Reported measurements

composition & method & optical gap [eV] \\
\hline
InAs (near-intrinsic, 300 K) & experiment & 0.36 \\
Bi2Te3 (approximate transmission edge) & experiment & 0.13 \\
CdTe (film, direct allowed transition, Tauc plot) & experiment & 1.51 \\
LiNbO3 & experiment & 3.79 \\